compound, source, reflectance [%]
"Sb2S2O (at 546 nm, kermesite, along a)", experimental, 25.1
"Rh (film, at 1500 nm, fresh vacuum-evaporated surface)", experimental, 88.2
Ti (at 248 nm), experimental, 23.5
"NiAs2 (Pnnm, at 700 nm, rammelsbergite, R1, polished section)", experimental, 55.4
"Ag (at 1060 nm, mainly polished surfaces, 298 K)", experimental, 99
Mo (at 632 nm), experimental, 57
"SiC (at 12000 nm, polished surface)", experimental, 98
"MoS2 (at 420 nm, molybdenite, maximum)", experimental, 55
"TlFeS2 (at 580 nm, raguinite, R2, higher of the two polarised values)", experimental, 36.3
"Sb2S3 (Pnma, at 640 nm, stibnite, R1, lower of the two polarised reflectances)", experimental, 30.8
"Au (film, at 500 nm, evaporated film)", experimental, 47.7
"InSb (at 619.9 nm, derived from measured optical constants)", experimental, 44.3